Experimental results

Experiment gives (NH4)2SiF6 (Fm-3m, cryptohalite, measured specific gravity) a density of 2 g/cm³.
Experiments find that Ni3(AsO4)2(H2O)8 (C2/m, annabergite, from X-ray cell) has a density of 3.22 g/cm³.
Experiments find that As4Se4 (P21/c, monoclinic) has a density of 4.811 g/cm³.
Experiment gives Na3AlAs2 (orthorhombic, calculated from lattice parameters) a density of 2.8 g/cm³.
Experiment gives Mg2Al4Si5O18 (cordierite) a density of 2.508 g/cm³.
Experiments find that Ca3Fe2(SiO4)3 (Ia-3d, garnet (andradite), pure synthetic) has a density of 3.86 g/cm³.
Experiments find that Cr2Se3 (C2/m, M (monoclinic, I2/m)) has a density of 5.84 g/cm³.
Experiments find that Cs2LiYCl6 (elpasolite, Ce-doped) has a density of 3.3 g/cm³.
Experiments find that Ce (hexagonal, 293 K) has a density of 6.7 g/cm³.
Experiments find that Li2GeO3 (293 K) has a density of 3.5 g/cm³.
Experiment gives YC2 a density of 4.528 g/cm³.
Experiments find that BaTi0.96Ce0.04O3 (powder, cubic, X-ray density) has a density of 6.075 g/cm³.
Experiments find that SiO2 (tridymite, orthorhombic) has a density of 2.26 g/cm³.
Experiments find that EuNi5 (P6/mmm, CaCu5 type, X-ray density from lattice constants) has a density of 8.96 g/cm³.
Experiment gives AlN (P63mc, wurtzite) a density of 3.28 g/cm³.
Experiment gives CaCO3 (calcite, natural mineral, given as specific gravity) a density of 2.72 g/cm³.
Experiments find that Al2O3 (R-3c, sapphire, given as specific gravity) has a density of 3.98 g/cm³.
Experiments find that Al2O3 (α, corundum, 298 K) has a density of 3.97 g/cm³.
Experiments find that AgBr (bromyrite, 298 K) has a density of 6.473 g/cm³.
Experiments find that U (298 K) has a density of 19.04 g/cm³.
Experiment gives CaCl2(H2O)6 (given as specific gravity) a density of 1.71 g/cm³.
Experiments find that Mn3Al2(SiO4)3 (Ia-3d, spessartine, specific gravity, natural gem mineral) has a density of 4.16 g/cm³.
Experiment gives SiO2 (quartz, specific gravity of mineral) a density of 2.6 g/cm³.
Experiments find that CuFe2O4 has a density of 5.4 g/cm³.
Experiments find that Sc2Se3 (Sc2S3 type, orthorhombic, 298 K) has a density of 4.55 g/cm³.
Experiments find that ZnO (true density, relative to water) has a density of 5.606 g/cm³.
Experiment gives NaAgF4 (I4/mcm, powder, KBrF4 type, X-ray density) a density of 4.23 g/cm³.
Experiments find that Se (amorphous, red amorphous, printed as specific gravity, 298 K) has a density of 4.26 g/cm³.
Experiments find that Ce (273 K) has a density of 6.79 g/cm³.
Experiments find that Ca3(AsO4)2 (293 K) has a density of 3.62 g/cm³.
Experiment gives Sr (Fm-3m, fcc, 293.15 K) a density of 2.64 g/cm³.
Experiments find that Pb5Sb4S11 (boulangerite) has a density of 5.98 g/cm³.